Measured properties

RhAs (Pnma, at 580 nm, cherepanovite, R1, lower of two polarisation values) by measurement -> reflectance 44 %
Cr (film, at 397 nm) by measurement -> reflectance 53 %
NaCl (at 1800 nm) by measurement -> reflectance 4.3 %
AgFe2S3 (Cmce, at 700 nm, sternbergite, R2, higher reflectance of anisotropic section) by measurement -> reflectance 38 %
V (at 476.9 nm) by measurement -> reflectance 55 %
Fe3AlC0.8 (at 545 nm) by measurement -> reflectance 46 %
PbMnTeO6 (at 470 nm, kuranakhite) by measurement -> reflectance 24 %
Ag (white light, in air, polished section) by measurement -> reflectance 85 %
K (at 589 nm) by measurement -> reflectance 93 %
CoAsS (cobaltite, polished ore mineral, visible light, rounded) by measurement -> reflectance 56 %
Fe3O4 (at 589 nm, magnetite, natural mineral) by measurement -> reflectance 20 %
Pd1.99As0.81Bi0.2 (at 589 nm, R2 polarisation, natural mineral) by measurement -> reflectance 55 %
FeS2 (Pa-3, at 540 nm, pyrite) by measurement -> reflectance 54 %
Ag0.961Al0.039 (film, at 425 nm, α, 298 K) by measurement -> reflectance 82 %
Al (film, at 250 nm, evaporated film, 298 K) by measurement -> reflectance 92 %
Ag (at 550 nm) by measurement -> reflectance 98 %